Measured properties

composition, source, density [g/cm³]
Zr (293 K), lab-measured, 6.489
"KTaO3 (Pm-3m, cubic perovskite, calculated from crystal structure)", lab-measured, 7.022